Laboratory data

## CdSe (P63mc, wurtzite)
Experimental results
unit cell: a = 4.299 Å, c = 7.011 Å